Reported measurements

Experiment gives ZnO (film, acceptor, deeper of two in As-doped film, for As) a defect level above the valence band of 164 meV.

Experiments find that GaN (acceptor, Ca-implanted, annealed at 1100 °C, for Ca) has a defect level above the valence band of 169 meV.